Laboratory data

## SmFeSi (P4/nmm, PbFCl type)
Experimental results
magnetic order: ferromagnetic

## EuFe2As2 (SDW in Fe sublattice, AFM Eu sublattice, zero field)
Experimental results
magnetic order: antiferromagnetic

## GdNi5 (P6/mmm, CaCu5 type)
Experimental results
magnetic order: ferromagnetic

## TmCo2B2C
Experimental results
magnetic order: ferromagnetic

## FeOCl
Experimental results
magnetic order: antiferromagnetic

## BaMnF4 (Cmc21)
Experimental results
magnetic order: antiferromagnetic

## Mn2.85Ga1.15 (I4/mmm, DO22)
Experimental results
magnetic order: ferrimagnetic

## Mn0.97Cr0.03CoGe (polycrystal, annealed melt-spun ribbon)
Experimental results
magnetic order: ferromagnetic

## NaCrGe2O6 (monoclinic pyroxene)
Experimental results
magnetic order: ferromagnetic

## La2CuO4 (orthorhombic)
Experimental results
magnetic order: antiferromagnetic

## MnO (Fm-3m)
Experimental results
magnetic order: antiferromagnetic

## TbRh2Si2
Experimental results
magnetic order: antiferromagnetic